Laboratory data

Measurements on C (Fd-3m, (111) face, diamond, Type I, along [1-10]) yield a Knoop hardness of 54.9 GPa.